Reported measurements

When Al2SiO4F2 (topaz, colourless natural stone) is measured, the density is 3.56 g/cm³.
When FeO(OH) (Pnma, goethite, specific gravity) is measured, the density is 4.3 g/cm³.
Researchers measured Gd2O2S (Pr-doped) and found that its density is 7.3 g/cm³.
Researchers measured B (amorphous, rods, about 99 wt% boron) and found that its density is 2.354 g/cm³.
When B4C (ceramic, 99.9% dense) is measured, the density is 2.52 g/cm³.
Researchers measured MgHPO4(H2O)3 (newberyite) and found that its density is 2.1 g/cm³.
When As2S3 (P21/c, orpiment) is measured, the density is 3.46 g/cm³.
When S8O (Pca21) is measured, the density is 2.13 g/cm³.
When Sb (native mineral, given as specific gravity) is measured, the density is 6.69 g/cm³.
When AgFe3(SO4)2(OH)6 (R3m, argentojarosite, natural material) is measured, the density is 3.66 g/cm³.
Researchers measured Cr (298 K) and found that its density is 7.15 g/cm³.
When FeS (298 K) is measured, the density is 4.7 g/cm³.
Researchers measured SiO2 (amorphous, fused silica, specific gravity) and found that its density is 2.2 g/cm³.
Researchers measured RbClO3 (hexagonal) and found that its density is 3.19 g/cm³.
Researchers measured PrFeO3 (perovskite, from unit-cell volume) and found that its density is 6.789 g/cm³.
When HfP (hexagonal, theoretical density from lattice) is measured, the density is 9.78 g/cm³.